Reported measurements

When W (annealed, 293 K) is measured, the transverse speed of sound is 2887 m/s.
When Li (Im-3m, β (bcc, A2)) is measured, the transverse speed of sound is 2820 m/s.
When Pt (polarised in (111) plane, along [111]) is measured, the transverse speed of sound is 1639 m/s.
When ZnO (X-cut, along a) is measured, the transverse speed of sound is 2720 m/s.
When Cu (polycrystal) is measured, the transverse speed of sound is 2250 m/s.
Researchers measured Bi2Te2.7Se0.3 (polycrystal, nominal composition, Te-deficient, n-type) and found that its transverse speed of sound is 1507.9 m/s.
Researchers measured LaB6 (polarization [1-10], along [110], 300 K) and found that its transverse speed of sound is 6830 m/s.
Researchers measured LiNbO3 (along 163° rotated y) and found that its transverse speed of sound is 4480 m/s.
When PbTe (Fm-3m, rock salt, along [100], 300 K) is measured, the transverse speed of sound is 1260 m/s.